Sr6Co5O15 (R32) by measurement -> unit cell a = 9.497 Å, c = 12.396 Å
Rb2Pd(CN)4(H2O)1 (orthorhombic) by measurement -> unit cell a = 10.01 Å, b = 13.74 Å, c = 7.44 Å
Ta11Ge4Te22 (orthorhombic) by measurement -> unit cell b = 14.025 Å
Sm0.32La0.69Sc2.98(BO3)4 (R32, powder, huntite, flux-grown crystal, composition by XRF at crystal centre (edge slightly Sm-richer)) by measurement -> unit cell a = 9.823 Å, c = 7.975 Å
Ga0.5Ge0.5Nb3 (Pm-3n, A15) by measurement -> unit cell a = 5.175 Å
AlPO4 (berlinite (trigonal), 298 K) by measurement -> unit cell a = 4.944 Å, c = 10.95 Å
Cs (bcc) by measurement -> unit cell a = 6.14 Å
DyPd2P2 (I4/mmm, powder, ThCr2Si2 type) by measurement -> unit cell a = 4.042 Å, c = 9.844 Å
La3Ni1.4Co0.6B2N3 (polycrystal, tetragonal) by measurement -> unit cell a = 3.723 Å, c = 20.429 Å
Nb2PC (P63/mmc) by measurement -> unit cell a = 3.28 Å, c = 11.5 Å
LaFeSi (P4/nmm, PbFCl type) by measurement -> unit cell a = 4.062 Å, c = 7.179 Å
S (α-S9, monoclinic, 173 K) by measurement -> unit cell a = 7.902 Å, b = 13.908 Å, c = 16.948 Å
AlPO4 (powder, triclinic) by measurement -> unit cell a = 10.013 Å, b = 17.363 Å, c = 82.496 Å
LiTaO3 (ferroelectric trigonal, hexagonal cell, 298 K) by measurement -> unit cell a = 5.154 Å, c = 13.784 Å
Ta34Nb33Hf8Zr14Ti11 (bcc) by measurement -> unit cell a = 3.36 Å
CaAl2Si4O12(H2O)4 (laumontite) by measurement -> unit cell a = 14.72 Å, b = 13.08 Å